Measurements on SiC (α) yield a unit cell of a = 3.082 Å, c = 15.112 Å.
Measurements on Er2HfS5 (orthorhombic) yield a unit cell of a = 11.442 Å, b = 7.193 Å, c = 7.681 Å.
By experiment, one obtains for Mn1.8Zn0.8Sn0.4O4 (I41/amd, hausmannite type, face-centred tetragonal cell, a' = a*sqrt2; quenched from 1100 C) a unit cell of a = 8.382 Å.
Measurements on (ZrO2)0.98(Y2O3)0.02 (P42/nmc, tetragonal, fluorite-type non-primitive cell, 1173 K) yield a unit cell of a = 5.136 Å, c = 5.229 Å.
By experiment, one obtains for InN a unit cell of a = 3.54 Å, c = 5.7 Å.
Measurements on Cd10(PO4)6Cl2 (apatite) yield a unit cell of a = 9.633 Å, c = 6.484 Å.
By experiment, one obtains for Tl0.75Pb0.25Sr2Y0.75Ca0.25Cu2O7 a unit cell of a = 3.826 Å, c = 12.04 Å.
By experiment, one obtains for Ni3Pb2S2 (shandite, rhombohedral) a unit cell of a = 5.576 Å, c = 13.658 Å.
Measurements on La1.8Sr0.2CuO4 (powder, tetragonal) yield a unit cell of a = 3.774 Å, c = 13.238 Å.
By experiment, one obtains for Ca3Al2(SiO4)3 (Ia-3d, grossular garnet) a unit cell of a = 11.855 Å.
By experiment, one obtains for BeCl2 (SiS2 type) a unit cell of a = 9.86 Å, b = 5.36 Å, c = 5.26 Å.
Measurements on ErCu4Al (P6/mmm, CaCu5 type) yield a unit cell of a = 5.039 Å, c = 4.139 Å.
Measurements on Ga4Sm9 (I4/m, Ga4Sm9 type) yield a unit cell of a = 11.94 Å, c = 5.081 Å.
Measurements on Te (P3121, trigonal) yield a unit cell of a = 4.456 Å, c = 5.921 Å.
Measurements on Ti3Te4 (Cr3Se4 type, monoclinic) yield a unit cell of a = 6.82 Å, b = 3.85 Å, c = 12.66 Å.
Measurements on Gd2GeSe5 (α, tetragonal) yield a unit cell of a = 4.15 Å, c = 8.4 Å.
Measurements on KCNO (I4/mcm, tetragonal, fulminate, 298 K) yield a unit cell of a = 5.81 Å, c = 7.16 Å.
Measurements on Er2Sn2O7 (Fd-3m, pyrochlore) yield a unit cell of a = 10.35 Å.
Measurements on InBi (P4/nmm, tetragonal) yield a unit cell of a = 5.014 Å, c = 4.784 Å.
Measurements on CeCo3B2 (P6/mmm, 298 K) yield a unit cell of a = 5.057 Å.
Measurements on BaPuO3 (cubic perovskite, some BaCO3 and PuO2 impurities) yield a unit cell of a = 4.39 Å.
Measurements on TaC (fcc, 298 K) yield a unit cell of a = 4.456 Å.
By experiment, one obtains for Al66Cr28Si6 (P63/mmc, τ(μ), metastable phase) a unit cell of a = 32.3 Å.
By experiment, one obtains for UNiGa (P-62m, Fe2P type, along a) a unit cell of a = 6.733 Å.